Ba0.5La0.5F2.5 (fluorite, for F) was studied experimentally, and its activation energy of ionic conduction equals 0.56 eV.
AgI (α, above 146 C, for Ag) was studied experimentally, and its activation energy of ionic conduction equals 0.05 eV.
As measured, Ag2Se (α, for Ag) is found to have an activation energy of ionic conduction of 0.1 eV.
As measured, Na2Ca2Si3O9 (polycrystal, effective activation energy, for Na) is found to have an activation energy of ionic conduction of 1.4 eV.
NaCl (high-temperature conduction slope, from loss at 1 kHz, for Na) was studied experimentally, and its activation energy of ionic conduction equals 0.84 eV.
Ce0.77Sm0.23O1.885 (Fm-3m, ceramic, fluorite, for O) was studied experimentally, and its activation energy of ionic conduction equals 1 eV.
(ZrO2)0.92(Y2O3)0.08 (ceramic, total grain plus grain-boundary conductivity, from ln(sigma T), microwave sintered at 1450 C, for O) was studied experimentally, and its activation energy of ionic conduction equals 0.87 eV.
Na3.3Zr1.7La0.3Si2PO12 (NaSICON, for Na) was studied experimentally, and its activation energy of ionic conduction equals 0.29 eV.
As measured, TlBr (423 to 673 K) is found to have an activation energy of ionic conduction of 0.73 eV.
(HfO2)0.92(Y2O3)0.08 (for O) was studied experimentally, and its activation energy of ionic conduction equals 1.1 eV.
As measured, AgPO3 (amorphous, glass, for Ag) is found to have an activation energy of ionic conduction of 0.52 eV.
HSbTeO6(H2O) (for H) was studied experimentally, and its activation energy of ionic conduction equals 0.44 eV.
Li3OCl (Pm-3m, anti-perovskite, for Li) was studied experimentally, and its activation energy of ionic conduction equals 0.26 eV.
Sm0.1Ca0.1Ce0.8O2 (ceramic, total conductivity, oxygen-deficient O2-delta, for O) was studied experimentally, and its activation energy of ionic conduction equals 0.82 eV.
(ZrO2)0.92(Yb2O3)0.08 (for O) was studied experimentally, and its activation energy of ionic conduction equals 0.75 eV.
As measured, NaI (polycrystal, 443 to 623 K) is found to have an activation energy of ionic conduction of 0.6 eV.